Experimental results

- CeCo4B4 (P42/nmc, 298 K): unit cell (experimental) a = 5.042 Å
- La0.64Ti0.92Nb0.08O2.99 (P4/mmm, powder, A-site-deficient double perovskite, tetragonal, 1281 K): unit cell (experimental) a = 3.902 Å, c = 7.912 Å
- TaN (hexagonal): unit cell (experimental) a = 5.181 Å, c = 2.902 Å
- NiIn (P6/mmm, ε, B35, phase stable below 840 C): unit cell (experimental) a = 5.2 Å, c = 4.34 Å
- Ba8Rh1.2Ge42.8 (clathrate type I, 298 K): unit cell (experimental) a = 10.708 Å
- Ag2PbSiS4 (orthorhombic): unit cell (experimental) a = 9.87 Å, b = 9.87 Å, c = 6.979 Å
- Cu2H2Si2O5(OH)4 (chrysocolla): unit cell (experimental) a = 5.7 Å, b = 8.9 Å, c = 6.7 Å
- K4Gd2(CO3)3F4 (R32): unit cell (experimental) a = 9.027 Å, c = 13.684 Å
- Re2O7 (383 K): unit cell (experimental) a = 12.52 Å, b = 15.25 Å, c = 5.45 Å
- FeSO4 (powder, α, CrVO4 type): unit cell (experimental) a = 5.252 Å, b = 7.978 Å
- Rb3BAs2 (monoclinic): unit cell (experimental) a = 9.772 Å, b = 9.443 Å, c = 9.649 Å
- Nd1.3Ba1.7Cu3O7.14 (tetragonal 1-2-3): unit cell (experimental) a = 3.89 Å, c = 11.661 Å
- GdNi2B2 (298 K): unit cell (experimental) a = 8.42 Å, b = 5.278 Å, c = 6.886 Å
- Ti0.245Co0.755 (cubic TiCo3): unit cell (experimental) a = 3.621 Å
- Cs0.95Rb0.05NiF3 (P63/mmc, 2L perovskite, BaNiO3 type): unit cell (experimental) a = 6.22 Å, c = 5.2 Å
- Mg3Nd (P63/mmc, β'' DO19, precipitate in Mg alloy): unit cell (experimental) a = 6.4 Å, c = 5.2 Å
- Fe3S4 (smythite): unit cell (experimental) a = 3.47 Å, c = 34.5 Å
- NiFe2Al (Fm-3m, L2_1): unit cell (experimental) a = 5.758 Å
- SrAl4O7 (β, orthorhombic, phase prepared at high pressure): unit cell (experimental) a = 8.085 Å, b = 11.845 Å, c = 4.407 Å
- Cd(NH3)6I2 (K2PtCl6 type): unit cell (experimental) a = 11.04 Å
- RbClO4 (H0_5 type, cubic, 583 K): unit cell (experimental) a = 7.7 Å
- (NH4)0.22TiS2 (R-3m): unit cell (experimental) a = 3.418 Å, c = 41.81 Å
- Cd (P63/mmc, hcp, 300 K): unit cell (experimental) a = 2.973 Å, c = 5.618 Å
- C24HF2(H2F2)2 (first-stage graphite intercalation compound, stacking repeat distance): unit cell (experimental) c = 8.08 Å